Reported measurements

Si (H in bond-centre sites, for H) by measurement -> diffusion prefactor D0 0.0094 cm²/s
Mo0.451W0.549 (chemical interdiffusion, composition converted from wt%, for W, 2273 to 2773 K) by measurement -> diffusion prefactor D0 0.14 cm²/s
U (gamma, for Mn, 1060 to 1211 K) by measurement -> diffusion prefactor D0 0.00018 cm²/s
Ag0.9851Pd0.0149 (for Ag, 988 to 1215 K) by measurement -> diffusion prefactor D0 0.239 cm²/s